Experimental results

Fe56Co7Ni7Zr2Nb8B20 (amorphous) was studied experimentally, and its Curie temperature equals 508 K.

As measured, CrTe2 (P-3m1, 1T, bulk, approximate value) is found to have a Curie temperature of 310 K.

As measured, Dy is found to have a Curie temperature of 84.7 K.

YFe2 was studied experimentally, and its Curie temperature equals 570 K.

As measured, Cu1.5Cr2Te4 (approximate) is found to have a Curie temperature of 260 K.

As measured, Cu0.5Fe0.5Cr2S3Se (Fd-3m, polycrystal, spinel, measured at 5 kOe) is found to have a Curie temperature of 315 K.

La0.9Ba0.1MnO3 (film, approximate, epitaxial film 15-30 nm thick on doped SrTiO3(001)) was studied experimentally, and its Curie temperature equals 300 K.

BaFeO3 (Pm-3m, cubic perovskite, field-induced ferromagnet, helical spin arrangement) was studied experimentally, and its Curie temperature equals 111 K.

HoP was studied experimentally, and its Curie temperature equals 6 K.

Au4Mn was studied experimentally, and its Curie temperature equals 363 K.

As measured, CrI3 (bulk) is found to have a Curie temperature of 61 K.

As measured, La0.65Ba0.3Na0.05MnO3 is found to have a Curie temperature of 310 K.

As measured, FeO(OH) (feroxyhyte (delta')) is found to have a Curie temperature of 455 K.

As measured, Pb2MnReO6 (perovskite, ferrimagnetic) is found to have a Curie temperature of 103 K.

Ni0.875Cr0.125 was studied experimentally, and its Curie temperature equals 11 K.

As measured, Tb0.35Dy0.45Er0.2Co2 (Fd-3m, MgCu2 type, first-order transition) is found to have a Curie temperature of 162 K.

Ho (antiferromagnetic to ferromagnetic transition) was studied experimentally, and its Curie temperature equals 20 K.

Fe2NiSe4 (C2/m, powder, Cr3S4 type) was studied experimentally, and its Curie temperature equals 67 K.

As measured, NiV0.7Fe1.3O4 is found to have a Curie temperature of 670 K.

La2NiMnO6 (ordered double perovskite) was studied experimentally, and its Curie temperature equals 280 K.

Ga0.5Fe2.5O4 was studied experimentally, and its Curie temperature equals 686 K.

As measured, TbN (Fm-3m, NaCl type) is found to have a Curie temperature of 42 K.

As measured, PrCuSi (P6/mmm, AlB2 type) is found to have a Curie temperature of 14 K.

As measured, Ni52Mn25Ga23 (martensite, martensite phase, extrapolated spontaneous magnetisation) is found to have a Curie temperature of 333.5 K.